- GaAs (p-type, 1.2 ML Ga interlayer, with Sb): Schottky barrier for holes (measured) 0.47 eV
- Si (p-type, unannealed contact, no native oxide layer, with Al): Schottky barrier for holes (measured) 0.4 eV